compound, source, refractive index
CdS (at luminescence light), measured, 2.6
"(NH4)2HPO4 (P21/c, at 589 nm, monoclinic)", measured, 1.52
"CaNd2Si2O8 (at 589 nm, hexagonal, in the basal plane)", measured, 1.903
Ag (at 633 nm), measured, 0.067
"InN (infrared, high-frequency limit, approximate, 300 K)", measured, 2.9
"KAlSiO4 (at 589 nm, kaliophilite, greatest principal value)", measured, 1.537
"Te (at 627 nm, in the basal plane)", measured, 5.97
"Fe2(SO4)3(H2O)6 (at 589 nm, lausenite, least principal value)", measured, 1.605